As measured, Cu (oxygen-free, 99.95% Cu) is found to have a density of 8.94 g/cm³.

KRh(NO2)4(NH3)2 (P-1, cis, triclinic) was studied experimentally, and its density equals 2.34 g/cm³.

TmH3 (hexagonal) was studied experimentally, and its density equals 7.84 g/cm³.

As measured, (Na2O)0.25(B2O3)0.75 (amorphous, annealed glass, batch composition) is found to have a density of 2.266 g/cm³.